Reported measurements

Experiment gives K2S2O8 (P1, at 589 nm, K4_1 type, middle principal value) a refractive index of 1.5.

Experiment gives Na3AlF6 (film, visible region, approximate) a refractive index of 1.4.

Experiments find that (ZrO2)0.9(Y2O3)0.1 (at 633 nm, cubic) has a refractive index of 2.2.

Experiment gives Pt (at 404 nm) a refractive index of 1.4.

Experiment gives (NPBr2)3 (Pnma, greatest principal value) a refractive index of 1.8.

Experiments find that SrB2(SiO4)2 (at 589 nm, least principal value) has a refractive index of 1.6.

Experiments find that Al2Si2O5(OH)4 (at 589 nm, dickite, greatest principal value) has a refractive index of 1.6.

Experiment gives Li4SiO4 (at 589 nm, orthorhombic, greatest principal value) a refractive index of 1.6.